Laboratory data

formula & method & refractive index \\
\hline
KAlSi2O6 (at 589 nm, leucite, birefringent, single value) & experiment & 1.51 \\
ZnSe (at 550 nm, cubic) & experiment & 2.66 \\
Mg(OH)2 (P-3m1, at 589 nm, brucite, in the basal plane) & experiment & 1.5634 \\
Na3Sr(PO4)(CO3) (P21, at 589 nm, crawfordite, natural sample, about 0.81 Sr per formula, middle principal value) & experiment & 1.564 \\
Mg2P2O7 (P21/c, at 589 nm, monoclinic, middle principal value) & experiment & 1.604 \\
SiO2 (amorphous, at 4600 nm, 293 K) & experiment & 1.3628 \\
Fe(UO2)2(AsO4)2(H2O)8 (at 589 nm, metakahlerite, middle principal value) & experiment & 1.641 \\
Ca2SiO4 (belite, clinker mineral, α or β form, least principal value) & experiment & 1.715 \\
Na2SO4 (visible light, dry salt) & experiment & 1.48 \\
Al(OH)3 (at 589 nm, gibbsite, greatest principal value) & experiment & 1.589 \\
AgCl (at 19000 nm) & experiment & 1.91 \\
CeO2 (film, at 550 nm, evaporated, substrate at 350 C) & experiment & 2.42 \\